GeH4 by measurement -> melting point -165 °C
FeSi2 (tetragonal) by measurement -> melting point 1220 °C
Sb (grey) by measurement -> melting point 630.7 °C
KAlSi2O6 (leucite) by measurement -> melting point 1685 °C
CuGaS2 (I-42d, chalcopyrite, exactly stoichiometric composition) by measurement -> melting point 1240 °C
SiCl4 by measurement -> melting point -68.9 °C
NaB3O5 (I) by measurement -> melting point 766 °C
HfB2 by measurement -> melting point 3250 °C
Zr5Ge3 (P63/mcm, Mn5Si3 type) by measurement -> melting point 2330 °C
AlCl3 (sublimes at 181.1 C) by measurement -> melting point 192.6 °C
K4P2O7 by measurement -> melting point 1088 °C
SiC (incongruent (peritectic)) by measurement -> melting point 2830 °C
H2NSO3H by measurement -> melting point 205 °C
Ce2O2S (hexagonal) by measurement -> melting point 1950 °C
Cu2SiSe3 (incongruent) by measurement -> melting point 912 °C
PrB6 (cubic) by measurement -> melting point 2610 °C
ZnSiP2 (I-42d, chalcopyrite) by measurement -> melting point 1370 °C
Cd3Pb2Cl10 (incongruent) by measurement -> melting point 440 °C
Cu by measurement -> melting point 1083 °C
PbSO4 by measurement -> melting point 1080 °C
Pt (cubic) by measurement -> melting point 1768.4 °C
CrSi2 (P6222, C40) by measurement -> melting point 1570 °C
RbCdF3 (congruent) by measurement -> melting point 1018 °C
RbI (Fm-3m, NaCl type) by measurement -> melting point 642 °C